{"formula": "Cr2F5 (monoclinic, 298 K)", "source": "experimental", "unit cell": "c = 7.44 Å"}
{"formula": "Rb (Im-3m, bcc, equilibrium value at absolute zero)", "source": "experimental", "unit cell": "a = 5.62 Å"}
{"formula": "Rb6C60 (Im-3, bcc)", "source": "experimental", "unit cell": "a = 11.548 Å"}
{"formula": "C (β graphite)", "source": "experimental", "unit cell": "a = 2.461 Å, c = 10.064 Å"}
{"formula": "Sr0.5Ba0.5Nb2O6 (tetragonal tungsten bronze, crystallites in borate glass-ceramic, no rare earth added)", "source": "experimental", "unit cell": "a = 12.542 Å, c = 3.957 Å"}
{"formula": "K4(UO2)(CO3)3", "source": "experimental", "unit cell": "b = 9.202 Å"}
{"formula": "AlO(OH) (boehmite)", "source": "experimental", "unit cell": "a = 3.68 Å, b = 12.1 Å, c = 2.86 Å"}
{"formula": "Cu2SiSe3 (β, monoclinic)", "source": "experimental", "unit cell": "a = 6.669 Å, b = 11.797 Å, c = 6.633 Å"}
{"formula": "NbSe2 (P-3m1, CdI2 type, listed with 1050 C)", "source": "experimental", "unit cell": "a = 3.53 Å, c = 6.29 Å"}
{"formula": "LiP (monoclinic)", "source": "experimental", "unit cell": "a = 5.55 Å, b = 4.98 Å, c = 10.19 Å"}
{"formula": "K2CuCl4(H2O)2 (P42/mnm)", "source": "experimental", "unit cell": "a = 7.477 Å, c = 7.935 Å"}
{"formula": "Cr2Al (I4/mmm, C11b)", "source": "experimental", "unit cell": "a = 3.005 Å, c = 8.649 Å"}
{"formula": "Mg(UO2)2(AsO4)2(H2O)8 (P4/n, meta-novacekite)", "source": "experimental", "unit cell": "a = 7.16 Å, c = 8.58 Å"}
{"formula": "Mg7Si8O22(OH)2 (anthophyllite, 298 K)", "source": "experimental", "unit cell": "a = 18.56 Å, b = 18.01 Å, c = 5.28 Å"}
{"formula": "ZnTlPO4 (NH4LiSO4-type framework)", "source": "experimental", "unit cell": "a = 8.828 Å, b = 5.462 Å, c = 8.729 Å"}
{"formula": "ZnS (P63mc, wurtzite, 298 K)", "source": "experimental", "unit cell": "a = 3.814 Å, c = 6.258 Å"}